Laboratory data

ScOsB2 (orthorhombic LuRuB2 type) was studied experimentally, and its unit cell equals a = 5.647 Å, b = 5.178 Å, c = 6.184 Å. As measured, EuO (Fm-3m, 298.15 K) is found to have a unit cell of a = 5.144 Å. As measured, Sr (β, hcp) is found to have a unit cell of a = 4.31 Å, c = 7.05 Å. As measured, TiU2 (P6/mmm, C32) is found to have a unit cell of a = 4.828 Å, c = 2.847 Å.